Values from experiment

## Tb (P63/mmc, hcp)
Experimental results
unit cell: a = 3.59 Å, c = 5.66 Å

## La2S3 (I-43d, γ, Th3P4-defect structure)
Experimental results
unit cell: a = 8.725 Å

## PbFe12O19 (P63/mmc, magnetoplumbite)
Experimental results
unit cell: a = 5.873 Å, c = 23.007 Å

## LaScO3 (film, orthorhombic, epitaxial twinned film on SrTiO3(100), a and b not resolved)
Experimental results
unit cell: b = 5.84 Å